Values from experiment

composition	piezoelectric coefficient e11 (experimental) [C/m²]
SiO2 (quartz, X-cut)	0.17